Values from experiment

composition & method & melting point [°C] \\
\hline
Cu2CdGeSe4 (incongruent) & experiment & 824 \\
HfO2 & experiment & 2774 \\
HoB6 (Pm-3m, cubic, CsCl type) & experiment & 2180 \\
HBO2 (β, monoclinic) & experiment & 201 \\
CsF & experiment & 705 \\
LiHg & experiment & 595 \\
PbTe2O5 (incongruent) & experiment & 480 \\
Ce2S3 (I-43d, γ, Th3P4-defect structure) & experiment & 2060 \\
Ne (solid) & experiment & -248.7 \\
TiNb2O7 & experiment & 1490 \\
WOCl4 & experiment & 210.4 \\
ScI2 & experiment & 892 \\
N2 (solid) & experiment & -209.96 \\
Cr2O3 (eskolaite) & experiment & 2265 \\
CdSiO3 (rhombic) & experiment & 1240 \\
NaBr (Fm-3m, NaCl type) & experiment & 747 \\
AlB12 & experiment & 2159 \\
AmI3 (R-3, BiI3 type, approximate) & experiment & 950 \\
Ce(ClO4)3(H2O)8 & experiment & 151 \\
TiSi2 (orthorhombic) & experiment & 1540 \\
Na5Zr2F13 (incongruent) & experiment & 635 \\
Re (P63/mmc, hcp) & experiment & 3186 \\
K2Ca(VO3)4 (congruent) & experiment & 542 \\
Fe (δ, bcc) & experiment & 1534 \\
P (α) & experiment & 44.1 \\
W2C & experiment & 2800 \\
K2Au2GeS4 (incongruent) & experiment & 490 \\
CaSiO3 (congruent) & experiment & 1540 \\
Cr2Al11 (incongruent) & experiment & 940 \\
MgCl2 (hexagonal) & experiment & 712 \\
KAlSi3O8 (microcline) & experiment & 1170 \\
CuZr & experiment & 935 \\